Measured properties

compound, source, bond length [Å]
"Cs2S6 (1st bond along S6 chain, for S-S)", experimental, 2
"Fe3C (Pnma, cementite, for Fe-C)", experimental, 2
"UAl8Cu4 (I4/mmm, CeMn4Al8 type, for Al-Al)", experimental, 2.7
"SnCl2 (average of the three bonds in the pyramidal Sn(II) site, for Sn-Cl)", experimental, 2.7
"Ag2(HSO4)2(H2SO4) (mean S-OH, protonated O, H2SO4 tetrahedra, for S-O)", experimental, 1.5
"NiS (NiAs type, for Ni-S)", experimental, 2.4
"PCl5 (in tetrahedral PCl4+ cation, for P-Cl)", experimental, 2
"Nd (hexagonal, for Nd-Nd, 298 K)", experimental, 3.7
Ba0.4Sr0.6TiO3 (for Ba-O), experimental, 2.8
LiPdF6 (for Pd-F), experimental, 1.9
"CaIrO3 (Cmcm, post-perovskite, short Ir-O1 bond, for Ir-O, 298 K)", experimental, 2
"BP (four-coordinate structure, for B-P)", experimental, 2